Laboratory data

[measured] ZnSe (F-43m, zinc blende): electronic permittivity = 5.8
[measured] LaMnO3: electronic permittivity = 3.9
[measured] GaAs (300 K): electronic permittivity = 11
[measured] LiCl (Fm-3m, NaCl type): electronic permittivity = 2.7
[measured] C (Fd-3m, diamond): electronic permittivity = 5.5
[measured] AgInSe2 (in the basal plane, 300 K): electronic permittivity = 7.2
[measured] CaF2 (fluorite, at optical frequencies): electronic permittivity = 2.1
[measured] KI (Fm-3m, rocksalt, long-wavelength electronic): electronic permittivity = 2.6
[measured] Sb2Se3 (Sb2S3 type, in the basal plane, 90 K): electronic permittivity = 14
[measured] RbBr: electronic permittivity = 2.3
[measured] GaN: electronic permittivity = 5.3
[measured] CuInSe2 (298 K): electronic permittivity = 9